Experimental results

Measurements on TeO2 (tetragonal 422) yield an elastic constant C33 of 106 GPa.
Measurements on KH2PO4 yield an elastic constant C33 of 56.8 GPa.
By experiment, one obtains for H2O (ice, 150 K) an elastic constant C33 of 16.25 GPa.
Measurements on LiTaO3 (298 K) yield an elastic constant C33 of 276 GPa.
By experiment, one obtains for Cd (hexagonal, 293 K) an elastic constant C33 of 51.3 GPa.
By experiment, one obtains for Fe2SiO4 (300 K) an elastic constant C33 of 239.1 GPa.
By experiment, one obtains for CO (β, 68 K) an elastic constant C33 of 2.1 GPa.
By experiment, one obtains for NaNO3 (R-3c, nitratine, 298 K) an elastic constant C33 of 34.9 GPa.